Experiment gives LiI a pressure derivative of the bulk modulus of 4.94.
Experiments find that NaCl (isothermal, from compression data analysis, 300 K) has a pressure derivative of the bulk modulus of 5.5.